Values from experiment

Ca12Mg6Fe2Al2Si24O72 (augite, natural mineral, in (010) plane, 52.2 deg from c, along principal axis III, 298 K) | experimental | linear thermal expansion coefficient 2.57 10⁻⁶/K
Al6Si2O13 (mullite, mean linear) | experimental | linear thermal expansion coefficient 4.5 10⁻⁶/K
U (orthorhombic, along a, 200 K) | experimental | linear thermal expansion coefficient 22 10⁻⁶/K
Ga2O3 (film, ε, epitaxial film on (0001) GaN, affected by substrate stress, along c, 298 to 973 K) | experimental | linear thermal expansion coefficient 11 10⁻⁶/K